## Fe (average value)
Measured results
heat capacity: 25.7 J/(mol K)